Measured properties

Sn (polycrystal, 99.8% Sn, annealed sheet) by measurement -> Poisson's ratio 0.33
Al (annealed, 298 K) by measurement -> Poisson's ratio 0.33
Al2O3 (polycrystal, 298 K) by measurement -> Poisson's ratio 0.233
CaMoO4 (tetragonal, Hill average of single-crystal constants, adiabatic, 298 K) by measurement -> Poisson's ratio 0.286